Values from experiment

## LiOH (0 K)
Measured results
cohesive energy: 264 kcal/mol

## Tm (enthalpy of formation of gaseous atoms at 298 K, 298 K)
Measured results
cohesive energy: 56 kcal/mol

## B (standard enthalpy of formation of gaseous atoms)
Measured results
cohesive energy: 134 kcal/mol

## Ce (enthalpy of atomization at 298 K, 298 K)
Measured results
cohesive energy: 101 kcal/mol

## Fe (enthalpy of atomisation at 298 K, 298 K)
Measured results
cohesive energy: 99 kcal/mol

## Na (bcc, heat of sublimation)
Measured results
cohesive energy: 26 kcal/mol

## Cr (298 K)
Measured results
cohesive energy: 88 kcal/mol

## Te (heat of atomization, 300 K)
Measured results
cohesive energy: 46 kcal/mol

## Cu (enthalpy of formation of gaseous atoms at 298 K, 298 K)
Measured results
cohesive energy: 81 kcal/mol

## InP
Measured results
cohesive energy: 159 kcal/mol

## P (heat of formation of gaseous atoms)
Measured results
cohesive energy: 79 kcal/mol

## Si (sublimation enthalpy at 298 K, 298 K)
Measured results
cohesive energy: 105 kcal/mol

## Zr (sublimation enthalpy to monatomic gas at 298 K, 298 K)
Measured results
cohesive energy: 146 kcal/mol

## Rb (enthalpy of formation of gaseous atoms, 298 K)
Measured results
cohesive energy: 20 kcal/mol

## Nd (α (hcp), enthalpy of atomization, 298 K)
Measured results
cohesive energy: 77 kcal/mol

## Mo (enthalpy of atomization at 298 K, 298 K)
Measured results
cohesive energy: 157 kcal/mol

## Ga (enthalpy of atomization at 298 K, 298 K)
Measured results
cohesive energy: 65 kcal/mol

## Na (bcc, sublimation heat at 0 K, 0 K)
Measured results
cohesive energy: 26 kcal/mol

## Cd (atomisation enthalpy at 300 K, 300 K)
Measured results
cohesive energy: 27 kcal/mol

## CdS
Measured results
cohesive energy: 132 kcal/mol

## K (heat of sublimation, 298 K)
Measured results
cohesive energy: 22 kcal/mol

## LiF
Measured results
cohesive energy: 204 kcal/mol

## Na (enthalpy of sublimation)
Measured results
cohesive energy: 26 kcal/mol

## Na (enthalpy of sublimation to atoms)
Measured results
cohesive energy: 26 kcal/mol

## Pt (sublimation enthalpy at 298 K, 298 K)
Measured results
cohesive energy: 135 kcal/mol

## BaS (298 K)
Measured results
cohesive energy: 226 kcal/mol

## C (graphite, atomization enthalpy at 298.15 K, 298.15 K)
Measured results
cohesive energy: 171 kcal/mol

## Y (heat of sublimation at 25 C, 298 K)
Measured results
cohesive energy: 103 kcal/mol

## W (heat of vaporization to atoms)
Measured results
cohesive energy: 202 kcal/mol

## K (298 K)
Measured results
cohesive energy: 20 kcal/mol

## Ga (heat of atomization)
Measured results
cohesive energy: 65 kcal/mol

## Ag (heat of atomization, 300 K)
Measured results
cohesive energy: 68 kcal/mol